According to lab measurements, Ti3Al has a resistivity of 210 μΩ cm.